Values from experiment

Task: give the experimental result for Fe (D0, low-temperature limit).
Answer: spin-wave stiffness 311 meV Å²

Q: What spin-wave stiffness has been measured for Fe0.5Co0.5Ti?
A: 94 meV Å².

Q: What spin-wave stiffness has been measured for Fe85Ni5Zr10 (amorphous)?
A: 47 meV Å².

Task: give the experimental result for Fe (bcc, 298 K).
Answer: spin-wave stiffness 281 meV Å²

Q: What spin-wave stiffness has been measured for Co2MnSi?
A: 580 meV Å².

Task: give the experimental result for Co (P63/mmc, hcp).
Answer: spin-wave stiffness 510 meV Å²

Q: What spin-wave stiffness has been measured for Co?
A: 510 meV Å².

Q: What spin-wave stiffness has been measured for Fe (Im-3m, bcc, low-temperature value D0)?
A: 311 meV Å².